Researchers measured Ni10P3Sn5 (Ni10P3Sn5 type, triclinic) and found that its unit cell is a = 6.47 Å. When LiAlSi2O6 (spodumene, 298 K) is measured, the unit cell is a = 9.45 Å, b = 8.39 Å, c = 5.22 Å. When Ce2SiS5 (monoclinic) is measured, the unit cell is a = 7.55 Å, b = 12.56 Å, c = 7.83 Å. When Pb5Sb4S11 (boulangerite) is measured, the unit cell is a = 21.56 Å, b = 23.51 Å, c = 8.09 Å. Researchers measured MgFe2O4 (Fd-3m, spinel) and found that its unit cell is a = 8.39 Å. Researchers measured BaFe12O19 (P63/mmc, magnetoplumbite) and found that its unit cell is c = 23.3 Å. When Na3As (P63/mmc, DO18) is measured, the unit cell is a = 5.1 Å, c = 9 Å. Researchers measured FeOOH (β, akaganéite) and found that its unit cell is a = 10.55 Å, b = 3.03 Å, c = 10.48 Å. Researchers measured ZnS (P63mc, wurtzite, 298 K) and found that its unit cell is a = 3.81 Å, c = 6.26 Å. Researchers measured Ni4Al(OH)11 (hexagonal) and found that its unit cell is a = 3.06 Å, c = 23.4 Å. Researchers measured Ba3Tm(PO4)3 (I-43d, powder, eulytite) and found that its unit cell is a = 10.46 Å. When CaPdF6 (R-3, LiSbF6 type) is measured, the unit cell is a = 5.19 Å. When UO3 (δ, cubic) is measured, the unit cell is a = 4.15 Å. Researchers measured KBr (fcc, extrapolated from room temperature to static limit, zero-point motion removed, 0 K) and found that its unit cell is a = 6.53 Å. When GaAs is measured, the unit cell is a = 5.65 Å. Researchers measured NiF2 (tP6) and found that its unit cell is a = 4.65 Å.